Values from experiment

| compound | band gap [eV], measured |
|---|---|
| Pb0.8Sn0.2Te (77 K) | 0.1 |
| Na8Eu2(Ge2S6)2 (monoclinic) | 2.1 |
| InSb (direct, 300 K) | 0.2 |
| CdGa2Se4 (defect chalcopyrite, photoelectric) | 2.4 |